Reported measurements

W (polycrystal, 2300 to 2800 K) was studied experimentally, and its work function equals 4.61 eV.

Mg was studied experimentally, and its work function equals 3.76 eV.

As measured, TiSi2 is found to have a work function of 4 eV.

W ((110) face) was studied experimentally, and its work function equals 5.17 eV.